Laboratory data

Rb6Sn2S7 (orthorhombic, calculated from X-ray cell) by measurement -> density 3.18 g/cm³
MnF2(HF)5(H2O)6 by measurement -> density 1.921 g/cm³
BaAl2Si2O8 (paracelsian, natural mineral, 92 mol% BaAl2Si2O8) by measurement -> density 3.29 g/cm³
SrWO4 (I41/a, scheelite) by measurement -> density 6.354 g/cm³
Na2Mn(NH2)4 (P21/c, monoclinic) by measurement -> density 1.86 g/cm³
Cu (commercial purity, grade T1) by measurement -> density 8.92 g/cm³
Sb2S5 (amorphous) by measurement -> density 4.12 g/cm³
Y4GaSbS9 (orthorhombic) by measurement -> density 4.269 g/cm³